| compound | isomer shift [mm/s], experimental |
|---|---|
| Fe2O3 (powder, ε, orthorhombic, against metallic iron; Fe4 site, for Fe, 298 K) | 0.18 |
| Be3Al2Si6O18 (P6/mcc, powder, beryl (emerald), against alpha-Fe; dilute Fe3+ impurity at Al site, natural Goiás emerald, for Fe, 298 K) | 0.58 |
| Pd0.835Sn0.165 (fcc solid solution, relative to beta-tin metal; same shift for all 0-16.5 at.% Sn, for Sn) | -1 |
| Fe2O3 (R-3c, hematite, relative to metallic iron; natural, in claystone, 1.1 m depth, for Fe) | 0.4 |
| Fe2O3 (hematite, relative to alpha-Fe; hematite component in soil, 2Cg horizon min, for Fe, 298 K) | 0.37 |
| Fe0.34Co0.52V0.14 (fcc (γ), relative to Co57 in Pd source; splat-cooled; single Lorentzian fit, for Fe, 75 K) | -0.153 |
| W (182W, against Ta source, for W, 22 K) | 1.3 |
| Fe (against 310 stainless steel, for Fe, 298 K) | 0.15 |
| Y2Fe14B (4e site, vs alpha-Fe, for Fe, 298 K) | -0.08 |
| ZnFe2O4 (spinel, centre shift vs Fe, octahedral Fe3+, for Fe, 298 K) | 0.33 |
| Fe2SiO4 (Pnma, fayalite (olivine), Fe2+ at M1 site, relative to room-temperature alpha-Fe; natural, 97 mol% fayalite, for Fe, 546 K) | 1.005 |
| AuHo (against Pt source; phase with quadrupole splitting, for Au, 4.2 K) | 7.46 |
| CoFeF5(H2O)2 (Fe3+ site, relative to metallic iron at RT, for Fe, 77 K) | 0.58 |
| Sn (β, relative to BaSnO3, for Sn, 298 K) | 2.54 |
| KIO4 (129I, relative to ZnTe source, for I) | -2.05 |
| RuO2 (99Ru, against Ru metal, for Ru) | -0.249 |
| CaZrTi0.4Nb0.8Fe0.8O7 (polycrystal, zirconolite, relative to metallic iron at 298 K, five-coordinate Fe3+ site, for Fe, 298 K) | 0.26 |
| Cu5FeS4 (bornite, relative to stainless steel, for Fe) | 0.5 |
| FeOOH (α, against metallic Fe, for Fe, 80 K) | 0.43 |
| FeCO3 (R-3c, siderite, relative to iron metal, for Fe, 298 K) | 1.239 |
| AsI3(S8)3 (relative to ZnTe source, for I, 85 K) | 0.47 |
| Ag4Fe(CN)6 (relative to alpha-Fe, for Fe, 298 K) | -0.12 |
| BaFe12O19 (P63/mmc, polycrystal, M-type hexaferrite (magnetoplumbite), 2a site, alpha-Fe calibration, for Fe, 298 K) | 0.31 |
| SnS (against BaSnO3 at room temperature, sample at liquid nitrogen temperature, for Sn) | 3.31 |
| NH4SbClF3 (relative to InSb, for Sb) | -5.62 |
| Fe9O3(Si6O17)(OH)5 (P21/c, deerite, vs alpha-Fe; Fe2+ doublet with splitting 2.78; natural sample, minor Mg, Al, for Fe, 335 K) | 1.09 |
| SnI4 (relative to beta-Sn, for Sn) | -1 |
| ZnSb2O6 (ordonezite, relative to InSb, Sb5+, for Sb, 78 K) | 9.08 |
| Au (relative to Au in Pt (197Au, 77 keV), for Au) | -1.23 |
| AgFe2S3 (sternbergite, relative to metallic iron, for Fe, 300 K) | 0.38 |
| SnCl2 (against BaSnO3 at room temperature, sample at liquid nitrogen temperature, for Sn) | 3.88 |
| FeOOH (γ, against metallic Fe, for Fe, 295 K) | 0.38 |